Values from experiment

Li by measurement -> melting point 453.5 K
La(PO3)3 (incongruent) by measurement -> melting point 1508 K
La4Si3O12 (hexagonal) by measurement -> melting point 2245 K
Th (bcc) by measurement -> melting point 2025 K
PbI2 by measurement -> melting point 680 K
CoO (rock-salt) by measurement -> melting point 2123 K
Ni44.4Mn36.2Sn14.9Cu4.5 (polycrystal) by measurement -> melting point 1313 K
MnSiO3 by measurement -> melting point 1543 K
K2Si4O9 by measurement -> melting point 1073 K
Ta by measurement -> melting point 3251 K
CdIn2Se4 (P-42m, α, melting point or solidus) by measurement -> melting point 1188 K
Rb2S by measurement -> melting point 698.15 K
Lu by measurement -> melting point 1930 K
Cu2CdSnS4 by measurement -> melting point 1190 K
Al23O27N5 (Fd-3m, spinel) by measurement -> melting point 2323 K
NO (solid) by measurement -> melting point 112.15 K